Q: What standard entropy has been measured for Ag (298 K)?
A: 43 J/(mol K).

Q: What standard entropy has been measured for CoCl2(H2O)6 (monoclinic)?
A: 349 J/(mol K).